- Si (cubic): zone-centre LO phonon (lab-measured) 15.7 THz
- Ga2S3 (γ, 298 K): zone-centre LO phonon (lab-measured) 10.8 THz
- AlAs (F-43m, zincblende): zone-centre LO phonon (lab-measured) 12.1 THz
- Si (Fd-3m, diamond): zone-centre LO phonon (lab-measured) 15.53 THz
- RbI: zone-centre LO phonon (lab-measured) 3.1513 THz
- Ge (Fd-3m, diamond, degenerate LO/TO mode, 300 K): zone-centre LO phonon (lab-measured) 9.02 THz
- Si (diamond): zone-centre LO phonon (lab-measured) 15.69 THz
- ZnO: zone-centre LO phonon (lab-measured) 17.4 THz